As measured, Al2O3 (ceramic, at 1 kHz, vitrified, 99.5+% alumina) is found to have a static permittivity of 10.
As measured, SiC (3C, 298 K) is found to have a static permittivity of 9.72.
As measured, SiO2 (α-quartz, constant strain (clamped), along c, 293 K) is found to have a static permittivity of 4.634.
As measured, Ba5HoTi3V7O30 (ceramic, at 1 MHz, 298 K) is found to have a static permittivity of 18.
As measured, Ba3MgTa2O9 (hexagonal) is found to have a static permittivity of 24.6.
As measured, Sr0.7Nd0.3Al0.35Nb0.35Ga0.3O3 (cubic perovskite, approximate) is found to have a static permittivity of 23.
Mg2TiO4 (ceramic, microwave frequency) was studied experimentally, and its static permittivity equals 14.51.
As measured, CaTiO3 (ceramic, perovskite, microwave frequency) is found to have a static permittivity of 162.
Si3N4 (ceramic, hot pressed) was studied experimentally, and its static permittivity equals 9.4.
Si was studied experimentally, and its static permittivity equals 11.6.
As measured, V2O5 (along a) is found to have a static permittivity of 37.2.
BaTiO3 (tetragonal, unclamped, in the basal plane) was studied experimentally, and its static permittivity equals 3600.
Li2SO4(H2O) (monoclinic, class 2, K33, constant stress, along z axis, 298 K) was studied experimentally, and its static permittivity equals 6.5.
As measured, Y3Ga5O12 (ceramic, microwave frequency) is found to have a static permittivity of 11.56.
SiO was studied experimentally, and its static permittivity equals 6.
As measured, RbCl0.4Br0.6 (298 K) is found to have a static permittivity of 5.13.
As measured, LiN2H5SO4 (along c, 298 K) is found to have a static permittivity of 14.
Al2Si2O5(OH)4 (kaolinite, natural mineral) was studied experimentally, and its static permittivity equals 11.18.
As measured, SrTiO3 (ceramic, at 1 MHz, 293 K) is found to have a static permittivity of 261.
Li0.9Fe1.3Ti0.8O4 (ceramic, spinel, low-loss sample) was studied experimentally, and its static permittivity equals 11.
CuGaS2 (in the basal plane) was studied experimentally, and its static permittivity equals 8.9.
As measured, Sm2Ba0.95Sr0.05ZnO5 (ceramic, microwave frequency) is found to have a static permittivity of 22.1.
As measured, BaTiO3 (ceramic, poled ceramic, type A) is found to have a static permittivity of 1700.
As measured, KTiOAsO4 (orthorhombic, unclamped, along axis 2) is found to have a static permittivity of 12.
Al23O27N5 (ceramic, AlON, at 13 GHz) was studied experimentally, and its static permittivity equals 9.52.
As measured, InSb is found to have a static permittivity of 17.64.
As measured, Ta2O5 (film, sputtered, 230 nm thick, annealed at 150 C) is found to have a static permittivity of 22.6.
As measured, ZnS (wurtzite, clamped, in the basal plane) is found to have a static permittivity of 8.7.
Ca3ZrSi2O9 (ceramic, at microwave frequency) was studied experimentally, and its static permittivity equals 10.6.
As measured, Al2O3 (ceramic, alumina, microwave substrate) is found to have a static permittivity of 9.7.
As measured, CaTiO3 (perovskite, 298 K) is found to have a static permittivity of 165.
As measured, ZnTe (unclamped, low frequency) is found to have a static permittivity of 10.1.